[experimental] Na3HP2O7(H2O)9: unit cell = a = 8.6 Å, b = 31.46 Å, c = 6.12 Å
[experimental] YbCl2 (SrI2 type): unit cell = b = 6.96 Å
[experimental] ZnTm2S4 (olivine type, along c): unit cell = c = 6.285 Å
[experimental] Cu2SnS3 (monoclinic, larger cell): unit cell = c = 19.91 Å
[experimental] CsVF4 (tetragonal, 298 K): unit cell = c = 6.574 Å
[experimental] Tb4NiB13 (P4/mnc, 298 K): unit cell = a = 7.227 Å, c = 7.535 Å
[experimental] MnO2 (P42/mnm, rutile type (C4)): unit cell = a = 4.38 Å, c = 2.856 Å
[experimental] Cd2SiO4: unit cell = a = 9.805 Å, b = 11.807 Å, c = 6.013 Å
[experimental] (W0.6667Sc0.3333)2AlC (powder, i-MAX, monoclinic C2/c): unit cell = a = 9.368 Å, b = 5.404 Å, c = 13.96 Å
[experimental] Ce3Al (P63/mmc, Ni3Sn type, low-temperature form): unit cell = a = 7.04 Å
[experimental] PtGe (B31): unit cell = a = 6.08 Å, b = 5.72 Å, c = 3.69 Å
[experimental] SmH3 (P63/mmc, LaF3 type (tysonite)): unit cell = a = 3.782 Å, c = 6.779 Å
[experimental] Mn3Ga (I4/mmm, film, D0_22, on Pt (001), grown at 350 C): unit cell = a = 3.91 Å, c = 7.06 Å
[experimental] NdVO3 (perovskite, pseudocubic cell): unit cell = a = 3.89 Å
[experimental] Sm2AlO3N (tetragonal): unit cell = a = 3.69 Å, c = 12.371 Å
[experimental] FePt (film, partially ordered, 20 nm epitaxial film on Cr90Mo10 underlayer, grown at 350 C): unit cell = c = 3.76 Å